Values from experiment

compound, source, saturation moment per atom [μB]
"Rh2MnSn (Fm-3m, Heusler, 5 K)", experimental, 0.78
Co0.9437Cr0.0563, experimental, 1.4